{"formula": "Pt (293 K)", "source": "lab-measured", "resistivity [μΩ cm]": 10.5}
{"formula": "Pd (273 K)", "source": "lab-measured", "resistivity [μΩ cm]": 9.7}
{"formula": "Nb (ideal, residual resistivity subtracted, 273 K)", "source": "lab-measured", "resistivity [μΩ cm]": 13.5}
{"formula": "TiO", "source": "lab-measured", "resistivity [μΩ cm]": 170}
{"formula": "Os (ideal part, residual resistivity subtracted, 273 K)", "source": "lab-measured", "resistivity [μΩ cm]": 8.3}
{"formula": "Au0.99Co0.01 (1 at.% impurity dissolved in Au)", "source": "lab-measured", "resistivity [μΩ cm]": 7.9}
{"formula": "Mo2NiB2", "source": "lab-measured", "resistivity [μΩ cm]": 41.5}
{"formula": "Sn (tetragonal, along c, 273 K)", "source": "lab-measured", "resistivity [μΩ cm]": 13.08}
{"formula": "Al (293 K)", "source": "lab-measured", "resistivity [μΩ cm]": 2.8}
{"formula": "Ag0.497Pd0.503 (polycrystal, 293 K)", "source": "lab-measured", "resistivity [μΩ cm]": 31.4}
{"formula": "VN0.96 (300 K)", "source": "lab-measured", "resistivity [μΩ cm]": 60}
{"formula": "Ta0.8975W0.1025 (polycrystal, annealed powder-metallurgy wire, 298 K)", "source": "lab-measured", "resistivity [μΩ cm]": 17.4}
{"formula": "Al (given as conductivity)", "source": "lab-measured", "resistivity [μΩ cm]": 2.7}
{"formula": "Mg (hexagonal, mean over crystal directions, 273 K)", "source": "lab-measured", "resistivity [μΩ cm]": 3.94}
{"formula": "Ca (conductivity, 298 K)", "source": "lab-measured", "resistivity [μΩ cm]": 3.6}
{"formula": "Cu (standard cable-conductor value, 293 K)", "source": "lab-measured", "resistivity [μΩ cm]": 1.7241}
{"formula": "Hg (α, rhombohedral, along c, 227.6 K)", "source": "lab-measured", "resistivity [μΩ cm]": 17.8}
{"formula": "Mg0.9547Al0.0453 (400 K)", "source": "lab-measured", "resistivity [μΩ cm]": 15.2}
{"formula": "Fe79B16Si5 (amorphous, metallic glass)", "source": "lab-measured", "resistivity [μΩ cm]": 125}
{"formula": "Ni (polycrystal, 100 K)", "source": "lab-measured", "resistivity [μΩ cm]": 0.96}
{"formula": "Re (hexagonal, 273 K)", "source": "lab-measured", "resistivity [μΩ cm]": 18.9}
{"formula": "Ta (bulk metal)", "source": "lab-measured", "resistivity [μΩ cm]": 13}
{"formula": "AuAl2 (face-centred cubic)", "source": "lab-measured", "resistivity [μΩ cm]": 7.9}
{"formula": "Al (99.6% purity, 293 K)", "source": "lab-measured", "resistivity [μΩ cm]": 2.9}
{"formula": "UTl3 (Pm-3m, AuCu3 type, 300 K)", "source": "lab-measured", "resistivity [μΩ cm]": 700}
{"formula": "Cu (annealed, 99.95% Cu, 733 K)", "source": "lab-measured", "resistivity [μΩ cm]": 4.79}
{"formula": "Ti (ductile iodide-process titanium, best samples, 293 K)", "source": "lab-measured", "resistivity [μΩ cm]": 47.5}
{"formula": "Ti (1073 K)", "source": "lab-measured", "resistivity [μΩ cm]": 165}
{"formula": "Cr (293 K)", "source": "lab-measured", "resistivity [μΩ cm]": 13.2}
{"formula": "Al (Fm-3m, fcc, ideal resistivity, impurity part subtracted, 273.15 K)", "source": "lab-measured", "resistivity [μΩ cm]": 2.5}
{"formula": "Fe (printed as conductivity, pure iron)", "source": "lab-measured", "resistivity [μΩ cm]": 10}
{"formula": "Fe (368 K)", "source": "lab-measured", "resistivity [μΩ cm]": 14}